Measured properties

[measured] W (for Ta, 1578 to 2648 K): diffusion prefactor D0 = 3.05 cm²/s
[measured] Fe0.9653Al0.0347 (polycrystal, for Fe): diffusion prefactor D0 = 3.2 cm²/s
[measured] Nb (for C, 423 K): diffusion prefactor D0 = 0.015 cm²/s
[measured] CdS (for In, in the basal plane, 923 to 1203 K): diffusion prefactor D0 = 10 cm²/s
[measured] Fe0.703Ni0.297 (polycrystal, for W): diffusion prefactor D0 = 17.7 cm²/s
[measured] Co0.938Ni0.062 (polycrystal, contains 0.1-0.2 Mg, for Co, 1483 to 1643 K): diffusion prefactor D0 = 7.4 cm²/s
[measured] Zn (240 C to melting point, for Zn, along c): diffusion prefactor D0 = 0.13 cm²/s
[measured] Si (for Si, 1128 to 1661 K): diffusion prefactor D0 = 530 cm²/s
[measured] Sn (for Sn, along c, 433 to 501 K): diffusion prefactor D0 = 7.7 cm²/s
[measured] Si (low doping concentration, for Al): diffusion prefactor D0 = 4.73 cm²/s
[measured] Sn (for Cd, along c, 463 to 498 K): diffusion prefactor D0 = 220 cm²/s
[measured] Mg (P63/mmc, hcp, bulk self-diffusion, for Mg): diffusion prefactor D0 = 1 cm²/s